Values from experiment

FeS (hexagonal) by measurement -> magnetic order antiferromagnetic